Measured properties

compound, source, density [g/cm³]
"(NH4)2Cr2O7 (monoclinic, given as specific gravity)", experimental, 2.15
"Al2O3 (reinforcement filament or whisker, from specific gravity)", experimental, 4
MnO (cubic), experimental, 5.4
"RuB1.1 (hexagonal, theoretical density)", experimental, 9.38
"Os (hcp, 293 K)", experimental, 22.57
MoP, experimental, 7.34
Pb6Bi2S9 (heyrovskyite), experimental, 7.274
"Ca3Al2O6 (β, cubic)", experimental, 3.04
Sb2S3 (stibnite), experimental, 4.6276
Sb (given as specific gravity), experimental, 6.67
"PbBi2S4 (galenobismutite, orthorhombic, calculated from X-ray cell)", experimental, 7.19
"Rb4SnS4(H2O)4 (triclinic, calculated from X-ray cell)", experimental, 2.911
Os (listed as specific gravity), experimental, 22.57
Al2O3 (Ti-doped), experimental, 4
"ZrO2 (P21/c, monoclinic)", experimental, 5.86
YAlO3 (Ce-doped), experimental, 5.35
Fe5O7(OH)(H2O)4 (ferrihydrite), experimental, 3.8
Fe2B (tetragonal), experimental, 7.32
CaSiO3 (P21/c), experimental, 2.905
"CaF2 (fluorite, natural gem, specific gravity)", experimental, 3.18
"Cr2Nb (Fd-3m, C15, 298 K)", experimental, 7.7
"VSi2 (P6222, C40, calculated from X-ray cell)", experimental, 4.71
"CuI (F-43m, marshite, given as specific gravity)", experimental, 5.6
CsI (initial density of shock-compression sample), experimental, 4.51
"W20O58 (β, theoretical (fully dense) density)", experimental, 7.16
Cd(ReO4)2, experimental, 5.99
"CaTiSiO5 (sphene, natural gem, from specific gravity)", experimental, 3.52
"Mg6Fe2(CO3)(OH)16(H2O)4 (P63/mmc, sjögrenite, from X-ray cell)", experimental, 2.097
DyH3 (hexagonal), experimental, 7.12
"Hg3S2Cl2 (γ (kenhsuite), orthorhombic, metastable phase, from X-ray cell)", experimental, 6.82
"Pb2SO4F2 (C2/c, grandreefite, calculated from X-ray cell)", experimental, 6.96
RbAg4I5, experimental, 5.4